Experimental results

Task: give the experimental result for Tm (P63/mmc, hcp, 297 K).
Answer: volume thermal expansion coefficient 39.8 10⁻⁶/K

Task: give the experimental result for Cu (298 K).
Answer: volume thermal expansion coefficient 49.7 10⁻⁶/K